Values from experiment

As measured, CdSe (hexagonal, point group 6mm, 20 g load) is found to have a Knoop hardness of 90 kgf/mm².
Al2O3 (R-3c, corundum, average over orientations, 200 g load) was studied experimentally, and its Knoop hardness equals 2000 kgf/mm².
C ((100) face, diamond, 300 K) was studied experimentally, and its Knoop hardness equals 10300 kgf/mm².
As measured, Zr0.85Y0.3O2.15 (500 g load, 15 mol% Y2O3 stabilized) is found to have a Knoop hardness of 1360 kgf/mm².
Al2SiO4F2 (topaz, average over a range of values) was studied experimentally, and its Knoop hardness equals 1435 kgf/mm².
As measured, Al2O3 (sapphire, 1000 g load, 293 K) is found to have a Knoop hardness of 1370 kgf/mm².
ErB66 (polycrystal, 100 g load) was studied experimentally, and its Knoop hardness equals 2440 kgf/mm².
As measured, MgAl2O4 (Fd-3m, spinel) is found to have a Knoop hardness of 1600 kgf/mm².
As measured, Mo2C ((10-12) face, 100 g load, long diagonal parallel to a1, as-grown, 298 K) is found to have a Knoop hardness of 1630 kgf/mm².
As measured, TiC (100 g load) is found to have a Knoop hardness of 2470 kgf/mm².
Ag (film, hard electrodeposited plating) was studied experimentally, and its Knoop hardness equals 165 kgf/mm².
GaSb (F-43m, zincblende, 300 K) was studied experimentally, and its Knoop hardness equals 448 kgf/mm².
SiO2 (amorphous, fused silica, Corning 7940, 298 K) was studied experimentally, and its Knoop hardness equals 500 kgf/mm².
As measured, MnS (Fm-3m, (111) face, rocksalt, along [11-2]) is found to have a Knoop hardness of 140 kgf/mm².
As measured, ZrSi2 (100 g load) is found to have a Knoop hardness of 1030 kgf/mm².
As measured, ZrB2 is found to have a Knoop hardness of 2300 kgf/mm².